formula, source, linear thermal expansion coefficient [10⁻⁶/K]
"LaCrO3 (ceramic, perovskite, 513 to 1273 K)", experimental, 9.2
"KH2AsO4 (mean from transition temperature to 25 C, along a, 95 to 298 K)", experimental, 17.5
"NiSi (linear approximation over temperature, along b)", experimental, -43
"Cu0.482Ni0.518 (49.8 wt% Ni, 91 to 273 K)", experimental, 11.8
LuB12, experimental, 3.4
"BaSO4 (barite, along b, 298 K)", experimental, 22.52
"AlN (ceramic, packaging ceramic)", experimental, 4.6
NH4H2PO4 (along a), experimental, 27.2
"ZnO (hexagonal, 298 to 1473 K)", experimental, 6.99
"ZrW2O8 (β (cubic), above 423 K)", experimental, -4.9
CoFe2O4, experimental, 10
"Al2O3 (ceramic, technical ceramic, density 3.85 g/cm3, 293 to 1273 K)", experimental, 8